Pd ((100) face, initial heat, low coverage, for C2H2, 300 K) | experimental | heat of adsorption 112 kJ/mol
Fe (polycrystal, low coverage, for O2, 298 K) | experimental | heat of adsorption 570 kJ/mol
Ni (for O2) | experimental | heat of adsorption 449 kJ/mol
Fe3O4 ((111) face, for H2O) | experimental | heat of adsorption 59 kJ/mol
Rh ((111) face, desorption activation energy, zero-coverage limit, for CO) | experimental | heat of adsorption 155 kJ/mol
Pt ((111) face, low coverage, for CO) | experimental | heat of adsorption 138 kJ/mol
Co (polycrystal, zero coverage limit, for CO, 298 K) | experimental | heat of adsorption 197 kJ/mol
Pd ((210) face, for CO) | experimental | heat of adsorption 147 kJ/mol
Nb (film, initial heat, for O2, 300 K) | experimental | heat of adsorption 873 kJ/mol
W (for O2) | experimental | heat of adsorption 815 kJ/mol
Mo (polycrystal, low coverage, for CO2, 298 K) | experimental | heat of adsorption 449 kJ/mol
W ((211) face, for H2) | experimental | heat of adsorption 167 kJ/mol